Reported measurements

When Rb4O6 (I-43d, powder, Pu2C3 type, per hyperoxide O2 unit, not per O atom, for O) is measured, the effective paramagnetic moment is 1.83 μB. When DyFe4P12 (Im-3, filled skutterudite, for Dy) is measured, the effective paramagnetic moment is 10.7 μB.